Experimental results

In the laboratory, Si (diamond, 300 K) shows a hole mobility of 500 cm²/(V s).
In the laboratory, ZnO (film, 2.4e+18 carriers per cm³, p-type, Ga-N codoped, MOVPE on sapphire) shows a hole mobility of 4.29 cm²/(V s).
According to lab measurements, InP (F-43m, zincblende, 77 K) has a hole mobility of 1200 cm²/(V s).
According to lab measurements, ZnO (film, 1e+16 carriers per cm³, p-type, N-doped, approximate, Hall, 298 K) has a hole mobility of 8 cm²/(V s).
According to lab measurements, Ge (early material, approximate, Hall, 298 K) has a hole mobility of 1700 cm²/(V s).
According to lab measurements, Si (film, 1.9e+18 carriers per cm³, p-type, B-doped, MBE epilayer, Hall) has a hole mobility of 110 cm²/(V s).
In the laboratory, Si (high-purity, lightly doped, 300 K) shows a hole mobility of 460 cm²/(V s).
According to lab measurements, GaAs (nearly pure, intrinsic, 300 K) has a hole mobility of 480 cm²/(V s).
In the laboratory, ZnSe (F-43m, zincblende, 300 K) shows a hole mobility of 30 cm²/(V s).
According to lab measurements, Te (300 K) has a hole mobility of 800 cm²/(V s).
According to lab measurements, SnS (Pnma, film, 3.6e+12 carriers per cm³, orthorhombic) has a hole mobility of 228 cm²/(V s).
In the laboratory, InAs (F-43m, zincblende, light holes only, 300 K) shows a hole mobility of 8000 cm²/(V s).
According to lab measurements, Bi1.04Cu1.05Se0.99Br0.01O (7.6e+18 carriers per cm³, p-type at this temperature, mixed conduction, Hall, 873 K) has a hole mobility of 2.7 cm²/(V s).
In the laboratory, CdTe (majority carrier, lightly doped, 300 K) shows a hole mobility of 65 cm²/(V s).
According to lab measurements, Se (trigonal, approximate, p-type, limited by internal barriers) has a hole mobility of 10 cm²/(V s).
In the laboratory, HgI2 (300 K) shows a hole mobility of 4 cm²/(V s).
According to lab measurements, LaCuOSe (film, 1.7e+21 carriers per cm³, Mg-doped, degenerate, epitaxial, Hall) has a hole mobility of 3.5 cm²/(V s).
In the laboratory, CrSi2 (hexagonal CrSi2 type, 300 K) shows a hole mobility of 10 cm²/(V s).
In the laboratory, Al0.75Ga0.25As0.06Sb0.94 (film, 4e+17 carriers per cm³, p-type, Be-doped, MBE-grown, 300 K) shows a hole mobility of 140 cm²/(V s).
According to lab measurements, Mn3O4 (cubic spinel, high-temperature phase at the tetragonal-cubic transition, drift, 1430 K) has a hole mobility of 0.013 cm²/(V s).
According to lab measurements, MnO (Hall, 1216 to 1483 K) has a hole mobility of 0.1 cm²/(V s).
According to lab measurements, Ge (p-type, Ga-doped, 297 K Hall coefficient 1800 cm3/C, Hall, 297 K) has a hole mobility of 2900 cm²/(V s).
According to lab measurements, PbSe (typical bulk value, 298 K) has a hole mobility of 1000 cm²/(V s).
According to lab measurements, PbTe (Fm-3m, halite) has a hole mobility of 700 cm²/(V s).
According to lab measurements, Te (1.8e+16 carriers per cm³, Hall, 77 K) has a hole mobility of 3370 cm²/(V s).
In the laboratory, Si (lightly doped, 298 K) shows a hole mobility of 470 cm²/(V s).
In the laboratory, Ge0.956Si0.044 (5.5e+15 carriers per cm³, p-type, Hall, 300 K) shows a hole mobility of 1460 cm²/(V s).
In the laboratory, PbSe (4.3e+18 carriers per cm³, p-type, 300 K) shows a hole mobility of 995 cm²/(V s).
In the laboratory, GaAs (F-43m, zincblende, lattice mobility, 300 K) shows a hole mobility of 400 cm²/(V s).
According to lab measurements, SrCu2O2 (film, 6.1e+17 carriers per cm³, p-type) has a hole mobility of 0.46 cm²/(V s).
According to lab measurements, TiO2 (1200 K) has a hole mobility of 1e-05 cm²/(V s).
In the laboratory, PtSb2 (Pa-3, pyrite, Hall, 77 K) shows a hole mobility of 7300 cm²/(V s).